Experimental results

## Eu2SnS4 (orthorhombic, larger reported cell)
Experimental results
unit cell: a = 15.24 Å, b = 8.88 Å, c = 11.3 Å

## RbHo(SO4)2(H2O) (P21/b setting, unique axis c, gamma 149.90 deg)
Experimental results
unit cell: a = 10.36 Å, b = 17.77 Å, c = 8.32 Å

## ZnLa (Pm-3m, CsCl type)
Experimental results
unit cell: a = 3.76 Å

## Ce3Pd20Si6 (polycrystal)
Experimental results
unit cell: a = 12.28 Å

## Na2Al2Si3O10(H2O)2 (natrolite)
Experimental results
unit cell: a = 18.3 Å, b = 18.6 Å

## RbMnCl3(H2O)2 (β, triclinic cell)
Experimental results
unit cell: a = 6.65 Å, b = 7.01 Å, c = 9.03 Å

## Mg (hexagonal)
Experimental results
unit cell: a = 3.2 Å

## Li1.25Cr0.25Mn1.5O4 (spinel)
Experimental results
unit cell: a = 8.19 Å